Experimental results

LaNi3.8Al1.2H4.04 (for H) was studied experimentally, and its activation energy of diffusion equals 450 meV.